Values from experiment

- Nb5Sb4: superconducting temperature (experimental) 8.6 K
- NbOs2 (I-43m, A12 (chi phase)): superconducting temperature (experimental) 2.86 K
- Ti82.5Nb10Sn2.5U5 (cold-worked wire, quenched from 950 C before final working): superconducting temperature (experimental) 3.75 K
- Bi2Sr2Ca0.7Er0.3Cu2O8 (powder, Bi-2212, nominal oxygen content): superconducting temperature (experimental) 40 K
- Nb (film, 9 nm thick film on sapphire): superconducting temperature (experimental) 6.1 K
- Hg (rhombohedral): superconducting temperature (experimental) 4.153 K
- FeSe (monolayer, pairing temperature from gap closing, rotated domains on Nb:BaTiO3/KTaO3, electron-doped 0.12 e/Fe): superconducting temperature (experimental) 70 K
- LaMo6S8 (Chevrel phase): superconducting temperature (experimental) 7 K
- NbN (Fm-3m, film, NaCl type, reactively sputtered): superconducting temperature (experimental) 17 K
- YBa2Cu3O7 (ceramic, 18O gas-phase exchanged, 53 h at 950 C, near full oxygenation): superconducting temperature (experimental) 92.1 K
- Nb0.982O0.018 (oxygen dissolved in Nb wire): superconducting temperature (experimental) 7.8 K
- Bi2Ir: superconducting temperature (experimental) 2.3 K